Q: What diffusion prefactor D0 has been measured for Fe0.96Si0.04 (α, chemical interdiffusion, for Si, 1073 to 1673 K)?
A: 17 cm²/s.

Q: What diffusion prefactor D0 has been measured for Fe (dilute, paramagnetic range below 911 C, for Mo, 1033 to 1184 K)?
A: 1.52 cm²/s.

Q: What diffusion prefactor D0 has been measured for Ta (bcc, dilute solution, for C)?
A: 0.006 cm²/s.

Q: What diffusion prefactor D0 has been measured for AgCl (interstitialcy mechanism, for Ag, 573 to 653 K)?
A: 1.8 cm²/s.

Q: What diffusion prefactor D0 has been measured for Fe (bcc, for Fe)?
A: 1.4 cm²/s.

Task: give the experimental result for Fe (Fm-3m, fcc (austenite), for C, 1273 K).
Answer: diffusion prefactor D0 0.08 cm²/s

Q: What diffusion prefactor D0 has been measured for Ni0.79Co0.21 (for Co, 1436 to 1666 K)?
A: 0.33 cm²/s.

Q: What diffusion prefactor D0 has been measured for Co0.7Ni0.3 (for Co)?
A: 0.155 cm²/s.

Task: give the experimental result for Fe (γ, approximate value, for Ni).
Answer: diffusion prefactor D0 0.44 cm²/s

Q: What diffusion prefactor D0 has been measured for GaSb (paired with activation energy 1.76e-19 J, for Sn)?
A: 2.9e-05 cm²/s.

Q: What diffusion prefactor D0 has been measured for NbC (for C)?
A: 0.11 cm²/s.

Q: What diffusion prefactor D0 has been measured for Ag (for Tl, 918 to 1073 K)?
A: 0.15 cm²/s.

Q: What diffusion prefactor D0 has been measured for KAl11O17 (β-alumina, M+ self-diffusion, ideal formula, actual has excess M+, for K, in the basal plane, 473 to 673 K)?
A: 7.8e-05 cm²/s.

Task: give the experimental result for KCl (pure, self-diffusion, for Cl).
Answer: diffusion prefactor D0 200 cm²/s

Task: give the experimental result for Mo0.65W0.35 (polycrystal, for W, 1773 to 2673 K).
Answer: diffusion prefactor D0 6.9 cm²/s

Q: What diffusion prefactor D0 has been measured for Nb0.10Zr0.90 (polycrystal, for Zr, 1473 to 1773 K)?
A: 0.028 cm²/s.

Task: give the experimental result for V0.98Zr0.02 (polycrystal, for V, 1578 to 1888 K).
Answer: diffusion prefactor D0 58 cm²/s

Q: What diffusion prefactor D0 has been measured for Fe0.927Cr0.073 (for Fe, 923 to 1073 K)?
A: 3560 cm²/s.

Q: What diffusion prefactor D0 has been measured for ZnS (tracer self-diffusion, for S)?
A: 0.00021 cm²/s.

Task: give the experimental result for Si (interstitial solute, for H).
Answer: diffusion prefactor D0 0.0094 cm²/s

Task: give the experimental result for ZnO (for H, 473 to 923 K).
Answer: diffusion prefactor D0 0.03 cm²/s

Task: give the experimental result for Al2O3 (above 1600 C, for O).
Answer: diffusion prefactor D0 1900 cm²/s

Q: What diffusion prefactor D0 has been measured for InAs (for Ag, 723 to 1173 K)?
A: 0.00073 cm²/s.

Task: give the experimental result for Sn (dilute Au, for Au, in the basal plane, 398 to 505 K).
Answer: diffusion prefactor D0 0.16 cm²/s

Q: What diffusion prefactor D0 has been measured for Cd (for Au, in the basal plane, 448 to 583 K)?
A: 3.2 cm²/s.

Task: give the experimental result for UO2 (polycrystal, for Pa, 1473 to 1773 K).
Answer: diffusion prefactor D0 2.5 cm²/s

Task: give the experimental result for Ag0.06Au0.94 (110mAg tracer, for Ag, 936 to 1234 K).
Answer: diffusion prefactor D0 0.072 cm²/s

Task: give the experimental result for Tl (P63/mmc, hcp, for Ag, along a).
Answer: diffusion prefactor D0 0.038 cm²/s

Q: What diffusion prefactor D0 has been measured for Hf (polycrystal, α, host contains 3 wt.% Zr, for N, 823 to 1173 K)?
A: 0.0242 cm²/s.

Task: give the experimental result for GaP (from A face, for Au).
Answer: diffusion prefactor D0 8 cm²/s

Q: What diffusion prefactor D0 has been measured for SiO2 (amorphous, ion implanted, O2 anneal, for As)?
A: 0.037 cm²/s.

Q: What diffusion prefactor D0 has been measured for Ag0.9979Pb0.0021 (for Ag, 973 to 1073 K)?
A: 0.22 cm²/s.